{"formula": "Al2Y", "source": "experimental", "melting point [K]": 1758}
{"formula": "Na2Si2O5", "source": "experimental", "melting point [K]": 1147}
{"formula": "P (P4, form III)", "source": "experimental", "melting point [K]": 317.3}
{"formula": "Ta", "source": "experimental", "melting point [K]": 3252}
{"formula": "HI (I)", "source": "experimental", "melting point [K]": 222.31}
{"formula": "Ga2Se3 (α, congruent)", "source": "experimental", "melting point [K]": 1280}
{"formula": "Pb (IPTS-68 scale)", "source": "experimental", "melting point [K]": 600.65}
{"formula": "CuAg2(PO3)4 (K2Cu(PO3)4 type, incongruent)", "source": "experimental", "melting point [K]": 835}
{"formula": "WO3 (tet3)", "source": "experimental", "melting point [K]": 1745}
{"formula": "ZnSnAs2", "source": "experimental", "melting point [K]": 1051}
{"formula": "POF3 (at 104 kPa)", "source": "experimental", "melting point [K]": 233.9}
{"formula": "Ti40Zr40Ni20 (icosahedral quasicrystal)", "source": "experimental", "melting point [K]": 1083}
{"formula": "CaF2 (in H2)", "source": "experimental", "melting point [K]": 1691}
{"formula": "Fe2P (hexagonal)", "source": "experimental", "melting point [K]": 1644}
{"formula": "CaSiO3 (pseudowollastonite, congruent, corrected to 1968 temperature scale)", "source": "experimental", "melting point [K]": 1821}
{"formula": "Ho2O3", "source": "experimental", "melting point [K]": 2636}
{"formula": "Zr0.85Y0.15O1.925", "source": "experimental", "melting point [K]": 3000}
{"formula": "Cd (P63/mmc, A3)", "source": "experimental", "melting point [K]": 594.26}
{"formula": "Be2SiO4 (incongruent)", "source": "experimental", "melting point [K]": 1833}
{"formula": "Al6Si2O13", "source": "experimental", "melting point [K]": 2193}
{"formula": "Ba", "source": "experimental", "melting point [K]": 993}
{"formula": "H2O (ice, at standard pressure, rounded value)", "source": "experimental", "melting point [K]": 273}
{"formula": "Rb", "source": "experimental", "melting point [K]": 311.7}
{"formula": "Rh", "source": "experimental", "melting point [K]": 2270}